V3Ga (Pm-3n, A15, approximate) was studied experimentally, and its superconducting temperature equals 16 K.
BiPdSe (C2) was studied experimentally, and its superconducting temperature equals 1 K.